Values from experiment

Measurements on ZnO (film, sputtered film, 0.3 um thick, optical transmittance) yield an optical gap of 3.3 eV.
By experiment, one obtains for Ba0.7Sr0.3SnO3 (cubic perovskite, UV-Vis spectroscopy) an optical gap of 3.1 eV.